Measured properties

## Se76Te20Sb4 (3d5/2, approximate, surface not sputtered, for Sb)
Experimental results
core-level binding energy: 529 eV

## K (K 2p3/2, for K)
Experimental results
core-level binding energy: 294.7 eV

## BaCO3 (3d5/2, for Ba)
Experimental results
core-level binding energy: 779.9 eV

## V (L2 (2p1/2), for V)
Experimental results
core-level binding energy: 520 eV

## LiOH (film, 1s, component of mixed surface layer on Li, LiPF6 electrolyte, for Li)
Experimental results
core-level binding energy: 55 eV

## K3PO4 (1s, for O)
Experimental results
core-level binding energy: 530.4 eV

## Al (1s, relative to Fermi level, for Al)
Experimental results
core-level binding energy: 1559 eV

## Au (4f7/2, relative to Fermi level, for Au)
Experimental results
core-level binding energy: 83.7 eV

## PbSe (4f7/2, Na and Cl doped, for Pb)
Experimental results
core-level binding energy: 137.6 eV

## Cr2O3 (film, 2p1/2, native oxide on Co-Cr coating, for Cr)
Experimental results
core-level binding energy: 586.3 eV

## Rh (4s, for Rh)
Experimental results
core-level binding energy: 81 eV

## MnO2 (O 1s, average of database entries, for O)
Experimental results
core-level binding energy: 529.6 eV